Reported measurements

Task: give the experimental result for ErOs2 (P63/mmc, C14).
Answer: saturation moment per atom 1.77 μB

Task: give the experimental result for Y2.98Fe4.68Si0.34O12 (Ia-3d, garnet, extrapolated to infinite field and 0 K, 0 K).
Answer: saturation moment per atom 0.173 μB

Task: give the experimental result for UGe2 (spontaneous moment per U atom, along a).
Answer: saturation moment per atom 0.467 μB

Q: What saturation moment per atom has been measured for Ni3(Cr(CN)6)2(H2O)15 (polycrystal, at 5 T, 2 K)?
A: 0.139 μB.